Experimental results

Task: give the experimental result for Ge (donor, ground state 1S (lowest valley-orbit level), for P).
Answer: defect level below the conduction band 12.89 meV

Q: What defect level below the conduction band has been measured for Si (double donor, 0/+, for thermal donor B)?
A: 66.7 meV.

Q: What defect level below the conduction band has been measured for GaP (donor, P site, low temperature, for Se)?
A: 105 meV.

Q: What defect level below the conduction band has been measured for GaP (donor, P site, from lowest conduction band minimum X1, for S)?
A: 107 meV.

Task: give the experimental result for GaAs (electron-irradiation trap E3, corrected activation energy, tentative assignment, for Ga vacancy).
Answer: defect level below the conduction band 330 meV

Task: give the experimental result for Si (donor, ground state 1s(A1), for Bi, 10 K).
Answer: defect level below the conduction band 71 meV

Task: give the experimental result for SnO2 (donor, approximate, Sb-doped to 1e18 cm-3, for Sb).
Answer: defect level below the conduction band 12 meV

Task: give the experimental result for Si (double donor, neutral state D0 (0/+), substitutional, for S).
Answer: defect level below the conduction band 318 meV